formula & method & Young's modulus [GPa] \\
\hline
Si (derived from measured elastic constants, along [110]) & experiment & 168 \\
Ti3SiC2 (polycrystal) & experiment & 330 \\
SiO2 (amorphous, optical fiber, axial, 296 K) & experiment & 69 \\
Mo0.682Re0.318 (polycrystal, bcc, vacuum melted, as wrought, 293 K) & experiment & 357 \\
ZrO2 (ceramic, engineering ceramic) & experiment & 200 \\
GaAs (along [110], 293 K) & experiment & 121 \\
Al2O3 (α (sapphire)) & experiment & 471 \\
SiC (F-43m, zincblende) & experiment & 330 \\
BeO (ceramic, 0-5% porosity, 294 K) & experiment & 310 \\
CdS (polycrystal, hexagonal, 293 K) & experiment & 42 \\
Cu0.656Zn0.344 (polycrystal, 65 Cu, 35 Zn by weight, annealed) & experiment & 103 \\
Y3Al5O12 (ceramic, 1673 K) & experiment & 264 \\
Fe80B20 (amorphous) & experiment & 165.7 \\
CaWO4 & experiment & 96 \\
SiC (ceramic, reaction sintered, 1473 K) & experiment & 352 \\
Cu (polycrystal, electrodeposited, pyrophosphate bath, fine-grained) & experiment & 117.68 \\
BeO (ceramic) & experiment & 315 \\
MgO (along [111], 298 K) & experiment & 348.9 \\
MgO (along [100], 293 K) & experiment & 246.7 \\
SiO2 (amorphous, vitreous silica, fibre) & experiment & 72 \\
Zr0.83Ce0.17O2 (P42/nmc, ceramic, tetragonal, 99.9% dense, nominal composition) & experiment & 193.43 \\
SiC (ceramic, α) & experiment & 476 \\
AlCrTaTiZrN5 (film, nominal equimolar metals) & experiment & 360 \\
NaCl (Fm-3m, rock salt) & experiment & 40 \\